## FeTe2 (298 K)
Experimental results
standard entropy: 100 J/(mol K)

## NH4VO3 (298 K)
Experimental results
standard entropy: 141 J/(mol K)

## Ca3(PO4)2 (α (high whitlockite), 298 K)
Experimental results
standard entropy: 241 J/(mol K)

## KReO4 (tetragonal)
Experimental results
standard entropy: 168 J/(mol K)

## As2S3 (monoclinic, 298 K)
Experimental results
standard entropy: 164 J/(mol K)

## Pt (Fm-3m, fcc, 298 K)
Experimental results
standard entropy: 42 J/(mol K)

## TaC (298 K)
Experimental results
standard entropy: 42 J/(mol K)

## Ir (298 K)
Experimental results
standard entropy: 36 J/(mol K)